Q: What diffusion prefactor D0 has been measured for Co0.9478Mn0.0522 (polycrystal, 1141 K to Curie temperature, for Mn)?
A: 1.38 cm²/s.

Task: give the experimental result for Si (neutral-vacancy component only, for Al).
Answer: diffusion prefactor D0 1.39 cm²/s

Q: What diffusion prefactor D0 has been measured for Mo (vacuum anneal, for Nb, 2123 to 2623 K)?
A: 14 cm²/s.